Experimental results

According to lab measurements, P (white) has a density of 1.84 g/cm³.